Measured properties

Cu0.02Mg0.98TiO3 (R-3, powder, ilmenite) by measurement -> unit cell a = 5.05 Å, c = 13.92 Å
InGaMnO4 (R-3m, (1,1)-type) by measurement -> unit cell a = 3.329 Å
URh2Sn (Fe3C type) by measurement -> unit cell a = 9.792 Å, b = 4.375 Å, c = 6.964 Å
YBa2Cu2.7Ni0.3O6.88 (orthorhombic 1-2-3) by measurement -> unit cell a = 3.827 Å, b = 3.889 Å, c = 11.671 Å
CoSbTe (marcasite type, 298 K) by measurement -> unit cell a = 5.257 Å, b = 6.248 Å, c = 3.844 Å
CaSiO3 (wollastonite, triclinic) by measurement -> unit cell a = 7.926 Å, b = 7.32 Å, c = 7.065 Å
Hf2SC (211 MAX phase) by measurement -> unit cell a = 3.36 Å, c = 11.99 Å
Fe4.9Cr2.1C3 (P63mc, M7C3 type, hexagonal) by measurement -> unit cell a = 13.842 Å, c = 4.495 Å
CaAl2Si2O8 (anorthite (primitive cell)) by measurement -> unit cell a = 8.177 Å, b = 12.877 Å, c = 14.169 Å
CdGeP2 by measurement -> unit cell a = 5.74 Å
Pb3Sb2S6 (falkmanite, monoclinic) by measurement -> unit cell b = 23.52 Å
Ni9Sb2S8 (P4/mmm, tučekite) by measurement -> unit cell a = 7.174 Å, c = 5.402 Å
IrAl (Pm-3m, B2, Ir-rich, nominal 49 at.% Al, powder metallurgy alloy) by measurement -> unit cell a = 2.987 Å
NaNbO3 (pseudotetragonal, 2x2x4 perovskite supercell, 693 K) by measurement -> unit cell a = 7.848 Å, c = 15.696 Å
Cu4Mn3Bi4 (Fm-3m, powder, 80 K) by measurement -> unit cell a = 12.13 Å
MgF2 (tetragonal) by measurement -> unit cell a = 4.64 Å, c = 3.06 Å
LiF (Fm-3m, griceite (halite type)) by measurement -> unit cell a = 4.029 Å
CsHgBr3 (perovskite type) by measurement -> unit cell a = 5.77 Å
In4(P2S6)3 (high-temperature rhombohedral, hexagonal setting) by measurement -> unit cell a = 6.1 Å, c = 19.54 Å
KBr by measurement -> unit cell a = 6.586 Å
ZnTm2S4 (olivine type) by measurement -> unit cell c = 6.285 Å
CuGa0.6In0.4Se2 (I-42d, chalcopyrite) by measurement -> unit cell a = 5.68 Å, c = 11.264 Å
Na12(AlO2)12(SiO2)12 (Pm-3m, zeolite A, dehydrated) by measurement -> unit cell a = 12.28 Å
SrCeO3 (perovskite) by measurement -> unit cell a = 4.27 Å